| composition | piezoelectric coefficient d15 [pC/N], measured |
|---|---|
| LiNbO3 | 73 |
| LiGaO2 (orthorhombic, class 2mm) | -5.9 |
| PbTiO3 (P4mm, tetragonal perovskite) | 65 |
| LiIO3 (α, hexagonal) | 56 |
| (Pb0.94Sr0.06)(Ti0.47Zr0.53)O3 (ceramic, poled ceramic) | 496 |
| LiNbO3 | 70 |